Experimental results

[measured] Na2CsC60: superconducting temperature = 12 K